Reported measurements

Cr1.8Fe0.2O3 (R-3c, corundum, paramagnetic state, above Néel temperature, for Fe, 295 K) by measurement -> quadrupole splitting 0.3 mm/s
CsSnCl3 (for Sn, 77 K) by measurement -> quadrupole splitting 1.22 mm/s
CaLaBa(Cu0.97Fe0.03)3O7 (P4/mmm, polycrystal, tetragonal, species B', Cu(2) square pyramidal plane site, aged 12 years, for Fe, 298 K) by measurement -> quadrupole splitting 0.48 mm/s
Fe(NH4)2(SO4)2(H2O)6 (for Fe, 77 K) by measurement -> quadrupole splitting 2.7 mm/s
Ca0.5La0.5FeO2.618 (powder, perovskite, tetrahedral Fe3+, S=5/2, 44.2 T component, for Fe) by measurement -> quadrupole splitting 0.33 mm/s
FeS2 (Pa-3, powder, pyrite, natural pyrite in sediment, for Fe, 293 K) by measurement -> quadrupole splitting 0.55 mm/s
EuScO3 (for Eu, 297.6 K) by measurement -> quadrupole splitting 7.19 mm/s
Ca2.92Mn0.02Mg0.04Al0.43Ti0.27Fe1.30Si2.80(OH)0.80O11.20 (powder, garnet, Fe3+ at octahedral Y site, for Fe, 298 K) by measurement -> quadrupole splitting 0.582 mm/s
ZnSb2O6 (ordonezite, 121Sb, Sb5+, for Sb, 78 K) by measurement -> quadrupole splitting 5.8 mm/s
CaLaBa(Cu0.93Fe0.07)3O7 (P4/mmm, polycrystal, tetragonal, species F, new after aging 12 years, for Fe, 298 K) by measurement -> quadrupole splitting 1.56 mm/s
BaFe2S3 (for Fe, 78 K) by measurement -> quadrupole splitting 0.67 mm/s
Tb5Fe2B6 (Fe1 6c site, for Fe, 80 K) by measurement -> quadrupole splitting 0.87 mm/s